Measured properties

- Pt (1273 K): thermal conductivity (lab-measured) 84.2 W/(m K)
- Al (commercial purity, grade L1): thermal conductivity (lab-measured) 217.7 W/(m K)
- LaB6 (ceramic, lattice part, total minus Wiedemann-Franz electronic part, hot-pressed, 298 K): thermal conductivity (lab-measured) 3.3 W/(m K)
- Si3N4 (ceramic, pure dense): thermal conductivity (lab-measured) 30 W/(m K)
- Al2O3 (ceramic, 99.9% pure, sintered, 673 K): thermal conductivity (lab-measured) 13 W/(m K)
- SiO2 (1273 K): thermal conductivity (lab-measured) 2.01 W/(m K)
- La2Zr2O7 (Fd-3m, ceramic, pyrochlore, approximate value, 673 K): thermal conductivity (lab-measured) 1.74 W/(m K)
- (Zr0.5Hf0.5)0.99Nb0.01NiSn (F-43m, half-Heusler, 298 K): thermal conductivity (lab-measured) 5.2 W/(m K)